By experiment, one obtains for Fe (bcc) a saturation moment per atom of 2.2 μB. Measurements on Nd0.5Ca0.5MnO3 (field-induced ferromagnetic phase above the metamagnetic transition, includes Nd moments, 4 K) yield a saturation moment per atom of 0.92 μB. Measurements on CeRu2Ge2 yield a saturation moment per atom of 0.43 μB. By experiment, one obtains for Lu3Fe5O12 (Ia-3d, garnet) a saturation moment per atom of 0.25 μB. By experiment, one obtains for NiMnSb (F-43m, C1b) a saturation moment per atom of 1.3 μB. By experiment, one obtains for Nd1.5Gd0.5Fe16CoN2.9 (R-3m, Th2Zn17 type, at 300 K, extrapolated to infinite field from M(1/H^2), 300 K) a saturation moment per atom of 1.6 μB. By experiment, one obtains for Co0.4Zn0.6Fe2O4 (spinel) a saturation moment per atom of 0.83 μB. By experiment, one obtains for Sm2Co7B3 (P6/mmm) a saturation moment per atom of 0.29 μB. By experiment, one obtains for Fe (α, approximate value) a saturation moment per atom of 2.2 μB. Measurements on NiMnO3 (0 K) yield a saturation moment per atom of 0.15 μB. Measurements on Ce3Fe25.0Cr4.0 (C2/m, powder, 4.2 K) yield a saturation moment per atom of 1.2 μB. By experiment, one obtains for Mn4N (powder, perovskite type) a saturation moment per atom of 0.24 μB. By experiment, one obtains for Co2FeAl (Pm-3m, film, B2, epitaxial (001) on MgO, grown at 800 K) a saturation moment per atom of 1.2 μB. Measurements on Fe (cubic) yield a saturation moment per atom of 2.2 μB. By experiment, one obtains for Fe0.6Rh0.4 a saturation moment per atom of 2.3 μB. Measurements on TbCo3B2 (at 15 T, 4.2 K) yield a saturation moment per atom of 0.9 μB. By experiment, one obtains for Y3Co0.60Fe3.80Si0.60O12 (Ia-3d, garnet, extrapolated to infinite field and 0 K, 0 K) a saturation moment per atom of 0.12 μB. By experiment, one obtains for Co2CrAl (polycrystal, B2, not annealed) a saturation moment per atom of 0.4 μB. By experiment, one obtains for DyCo3FeB a saturation moment per atom of 0.9 μB. Measurements on Sc2CoIr5B2 (approximate) yield a saturation moment per atom of 0.12 μB. By experiment, one obtains for Co2CrAl (Heusler) a saturation moment per atom of 0.39 μB. Measurements on BaFe12O19 (polycrystal, at liquid hydrogen temperature, fields up to 26 kOe) yield a saturation moment per atom of 0.62 μB. By experiment, one obtains for SrRuO3 (orthorhombic, low temperature) a saturation moment per atom of 0.28 μB. By experiment, one obtains for EuOs4Sb12 (Im-3, filled skutterudite, printed per Eu) a saturation moment per atom of 0.35 μB.